Q: What unit cell has been measured for KAl3(SO4)2(OH)6 (alunite)?
A: a = 6.97 Å, c = 17.39 Å.

Task: give the experimental result for Mo6Se6 (M2Mo6X6 type, hexagonal).
Answer: unit cell a = 8.35 Å, c = 4.44 Å

Task: give the experimental result for Co(NH3)5(H2O)I3.
Answer: unit cell a = 10.84 Å

Q: What unit cell has been measured for V12P7 (P63/m, anti-Th7S12 type)?
A: a = 9.3 Å, c = 3.28 Å.

Task: give the experimental result for KPuF5 (KUF5 type).
Answer: unit cell a = 14.94 Å, c = 10.36 Å

Task: give the experimental result for YBa2Cu2.95Ni0.05O7 (ceramic, nominal composition, oxygen content 7-delta).
Answer: unit cell a = 3.83 Å, b = 3.88 Å, c = 11.67 Å

Q: What unit cell has been measured for Ca(Pr0.5Nb0.5)O3 (perovskite, monoclinic)?
A: a = 4.06 Å, b = 4.05 Å, c = 4.06 Å.

Q: What unit cell has been measured for GaAsO4 (monoclinic, high-pressure form, synthesised at 3-7 GPa)?
A: a = 7.83 Å, b = 8.46 Å, c = 5.11 Å.

Q: What unit cell has been measured for Ti2SC (P63/mmc)?
A: a = 3.21 Å, c = 11.22 Å.

Task: give the experimental result for Hg2Cl2 (calomel).
Answer: unit cell a = 4.48 Å, c = 10.91 Å

Task: give the experimental result for GdBa2Cu3O7 (powder, sintered at 800 C, impurity phases present).
Answer: unit cell a = 3.89 Å, b = 3.91 Å, c = 11.66 Å

Task: give the experimental result for Ho2Co7B3 (P6/mmm, 298 K).
Answer: unit cell a = 5.02 Å

Task: give the experimental result for FePO4(H2O)2 (phosphosiderite).
Answer: unit cell a = 5.3 Å, b = 9.77 Å, c = 8.73 Å

Q: What unit cell has been measured for BaGa2Si2O8 (feldspar (celsian-like))?
A: a = 8.73 Å, b = 13.24 Å, c = 14.61 Å.

Task: give the experimental result for BeO (P42/mnm, β, 2373 K).
Answer: unit cell a = 4.75 Å, c = 2.74 Å

Task: give the experimental result for Mn(H2PO4)2(H2O)2.
Answer: unit cell a = 7.31 Å, b = 10.08 Å, c = 5.37 Å